Values from experiment

Measurements on SiC (ceramic, commercial sintered ceramic) yield a Poisson's ratio of 0.17.
Measurements on NaClO3 (cubic, Hill average of single-crystal constants, 298 K) yield a Poisson's ratio of 0.277.
By experiment, one obtains for NaCl (isotropic, derived from measured elastic moduli, 300 K) a Poisson's ratio of 0.256.
Measurements on Bi (polycrystal, 298 K) yield a Poisson's ratio of 0.3336.
By experiment, one obtains for Rb (Im-3m, bcc, 298 K) a Poisson's ratio of 0.3.
By experiment, one obtains for SiC (ceramic, representative engineering ceramic) a Poisson's ratio of 0.17.
Measurements on Cu0.7Zn0.3 (298 K) yield a Poisson's ratio of 0.35.
By experiment, one obtains for Al (>99.5% purity) a Poisson's ratio of 0.33.
Measurements on Zr (polycrystal, iodide crystal-bar Zr, 298 K) yield a Poisson's ratio of 0.33.
By experiment, one obtains for MgO (Fm-3m, rock salt, Hill average from single-crystal constants, 298 K) a Poisson's ratio of 0.182.
Measurements on Al2O3 (ceramic, sintered, density 3.8 g/cm3) yield a Poisson's ratio of 0.25.
By experiment, one obtains for (Mg0.93Fe0.07)2SiO4 (olivine) a Poisson's ratio of 0.246.